By experiment, one obtains for U (orthorhombic) a linear thermal expansion coefficient of 13 10⁻⁶/K.
By experiment, one obtains for Al2O3 (ceramic) a linear thermal expansion coefficient of 8.2 10⁻⁶/K.
By experiment, one obtains for AlPO4 (berlinite, linear term of quadratic expansion, along a) a linear thermal expansion coefficient of 16 10⁻⁶/K.
Measurements on TiC (303 to 1273 K) yield a linear thermal expansion coefficient of 7.5 10⁻⁶/K.
Measurements on Y3Al5O12 (garnet) yield a linear thermal expansion coefficient of 6.7 10⁻⁶/K.
By experiment, one obtains for Mo (mean, from total elongation 0-100 °C, 273 to 373 K) a linear thermal expansion coefficient of 5.2 10⁻⁶/K.
By experiment, one obtains for Ba (Im-3m, bcc, 293 K) a linear thermal expansion coefficient of 18 10⁻⁶/K.
Measurements on NbC (298 K) yield a linear thermal expansion coefficient of 6.5 10⁻⁶/K.
Measurements on CaCl2 (300 to 463 K) yield a linear thermal expansion coefficient of 22 10⁻⁶/K.
Measurements on Au0.198Pt0.802 (composition converted from wt%, 1073 K) yield a linear thermal expansion coefficient of 13 10⁻⁶/K.
By experiment, one obtains for Al2O3 (sapphire) a linear thermal expansion coefficient of 6.8 10⁻⁶/K.
Measurements on Y2SiO5 (monoclinic C, along c) yield a linear thermal expansion coefficient of 9 10⁻⁶/K.
Measurements on SiC (ceramic, sintered, 300 to 1260 K) yield a linear thermal expansion coefficient of 4.5 10⁻⁶/K.
Measurements on Al (polycrystal, recrystallised wire, 283 to 333 K) yield a linear thermal expansion coefficient of 23 10⁻⁶/K.
By experiment, one obtains for BeO (mean linear coefficient, 273 to 1273 K) a linear thermal expansion coefficient of 9 10⁻⁶/K.
Measurements on Ni (20 K) yield a linear thermal expansion coefficient of 0.15 10⁻⁶/K.
By experiment, one obtains for AlN (P63mc, polycrystal, wurtzite) a linear thermal expansion coefficient of 4.6 10⁻⁶/K.
Measurements on Pd (200 K) yield a linear thermal expansion coefficient of 11 10⁻⁶/K.
Measurements on Ge (298 K) yield a linear thermal expansion coefficient of 5.6 10⁻⁶/K.
Measurements on W yield a linear thermal expansion coefficient of 4.2 10⁻⁶/K.
Measurements on BN (ceramic, hexagonal, hot-pressed, parallel to pressing direction, 1273 K) yield a linear thermal expansion coefficient of 7.5 10⁻⁶/K.
By experiment, one obtains for BeO (ceramic, 99.5% pure substrate, density 2.88 g/cm3, 298 to 1173 K) a linear thermal expansion coefficient of 8.7 10⁻⁶/K.
By experiment, one obtains for Sn (white, 293 K) a linear thermal expansion coefficient of 20 10⁻⁶/K.
Measurements on Al2O3 (R-3c, corundum, in the basal plane, 298 K) yield a linear thermal expansion coefficient of 5 10⁻⁶/K.
By experiment, one obtains for Nb2Be17 (mean, 80-600 F, 300 to 589 K) a linear thermal expansion coefficient of 11 10⁻⁶/K.
Measurements on ThGeO4 (I41/amd, β, zircon, along a, 293 to 793 K) yield a linear thermal expansion coefficient of 2.1 10⁻⁶/K.
Measurements on Al2O3 (ruby, Cr-doped, in the basal plane) yield a linear thermal expansion coefficient of 4.8 10⁻⁶/K.
By experiment, one obtains for La0.6Sr0.4Co0.2Fe0.8O3 (R-3c, perovskite, in air) a linear thermal expansion coefficient of 15 10⁻⁶/K.
By experiment, one obtains for Pt (773 to 1023 K) a linear thermal expansion coefficient of 11 10⁻⁶/K.
By experiment, one obtains for C (cubic, 600 K) a linear thermal expansion coefficient of 2.8 10⁻⁶/K.
By experiment, one obtains for Al6Si2O13 (mullite, 293 to 1598 K) a linear thermal expansion coefficient of 4.5 10⁻⁶/K.
Measurements on AlN (ceramic, mean up to this temperature) yield a linear thermal expansion coefficient of 5.5 10⁻⁶/K.